Reported measurements

CdS (greenockite) was studied experimentally, and its band gap equals 2.4 eV.

As measured, CdS (P63mc, wurtzite, A exciton energy plus binding energy, exciton reflection spectra, 4.2 K) is found to have a band gap of 2.58 eV.

ZnO (P63mc, wurtzite, direct, 300 K) was studied experimentally, and its band gap equals 3.44 eV.

As measured, In1.9As0.1S3 (γ-In2S3 type, trigonal, 298 K) is found to have a band gap of 2.01 eV.

CuBr (γ, direct, 0 K) was studied experimentally, and its band gap equals 3.08 eV.

Si (0 K value from temperature-dependence fit, 0 K) was studied experimentally, and its band gap equals 1.17 eV.

Sb2Se3 (orthorhombic) was studied experimentally, and its band gap equals 1.1 eV.

KTaO3 was studied experimentally, and its band gap equals 3.4 eV.

As measured, GaN (298 K) is found to have a band gap of 3.25 eV.

Li4SnS4 (orthorhombic) was studied experimentally, and its band gap equals 3.54 eV.

Pb4Tb2Te7 was studied experimentally, and its band gap equals 0.58 eV.

As measured, La2S3 is found to have a band gap of 2.8 eV.